## BaTi0.98Ce0.02O3 (powder, cubic)
Measured results
unit cell: a = 4.008 Å

## La (Fm-3m, β fcc, phase stable above 330 C)
Measured results
unit cell: a = 5.296 Å

## CaNi(CN)4(H2O)5
Measured results
unit cell: a = 17.13 Å, b = 18.76 Å, c = 6.77 Å

## La2SrCu2O6 (tetragonal)
Measured results
unit cell: a = 3.864 Å

## Ga2S3 (P63mc, β, wurtzite type, disordered)
Measured results
unit cell: a = 3.678 Å

## K2Au2Ge2Se6 (monoclinic)
Measured results
unit cell: a = 10.633 Å, b = 11.127 Å, c = 11.303 Å

## Pb14.6Sb14.4O0.2S36 (chovanite, monoclinic)
Measured results
unit cell: b = 4.11 Å

## Gd (hcp (α-Gd), 298 K)
Measured results
unit cell: a = 3.636 Å, c = 5.782 Å

## TmGaFeO4 (R-3m, (1,1)-type)
Measured results
unit cell: a = 3.466 Å, c = 25.07 Å

## KHSO4 (mercallite)
Measured results
unit cell: a = 8.429 Å, b = 9.807 Å, c = 18.976 Å

## HBO2 (monoclinic β, P21/a setting)
Measured results
unit cell: c = 6.772 Å

## WS2 (molybdenite type)
Measured results
unit cell: a = 3.154 Å, c = 12.362 Å

## KWF6 (powder, tetragonal, KNbF6 type)
Measured results
unit cell: c = 10.08 Å

## SrRuO3 (perovskite, pseudocubic cell)
Measured results
unit cell: a = 3.93 Å

## GePtSe
Measured results
unit cell: a = 6.01 Å, b = 6.062 Å, c = 5.982 Å

## Er5Sb3 (β-Yb5S3 type)
Measured results
unit cell: a = 11.662 Å, b = 9.136 Å, c = 8.007 Å

## SmCl3(H2O)6 (298 K)
Measured results
unit cell: a = 9.6 Å

## Hg2Br2 (tetragonal)
Measured results
unit cell: a = 4.65 Å, c = 11.1 Å

## LiBi3O4Cl2 (LiBi3O4Cl2 type)
Measured results
unit cell: a = 3.848 Å, c = 12.05 Å

## Ag2Te (monoclinic)
Measured results
unit cell: a = 8.15 Å, b = 4.47 Å

## Y2Fe14B (tetragonal)
Measured results
unit cell: a = 8.76 Å, c = 12 Å

## La0.968Mn0.968O3 (orthorhombic perovskite, Pbnm setting, 1 K)
Measured results
unit cell: a = 5.511 Å, b = 5.471 Å, c = 7.764 Å

## AlYO3 (perovskite, distorted perovskite, multiple cell)
Measured results
unit cell: a = 7.34 Å, b = 7.34 Å, c = 7.34 Å

## YCo4B (P6/mmm, CeCo4B type, 298 K)
Measured results
unit cell: a = 5.026 Å